Experimental results

Measurements on SrF2 yield an elastic constant C44 of 31.7 GPa.

By experiment, one obtains for NbN (film, epitaxial single-crystal film on MgO(001), from SAW dispersion inversion) an elastic constant C44 of 125 GPa.

By experiment, one obtains for Al (extrapolated to 0 K, 0 K) an elastic constant C44 of 32.5 GPa.

By experiment, one obtains for Fe0.95O (298 K) an elastic constant C44 of 46 GPa.

By experiment, one obtains for Na3KAl4Si4O16 (nepheline) an elastic constant C44 of 37.3 GPa.

Measurements on (TaSe4)2I (near the Peierls transition region, at 15 MHz) yield an elastic constant C44 of 1.4 GPa.

By experiment, one obtains for Ag0.98Au0.02 (294 K) an elastic constant C44 of 46.82 GPa.

Measurements on Cu (Fm-3m, fcc) yield an elastic constant C44 of 75.7 GPa.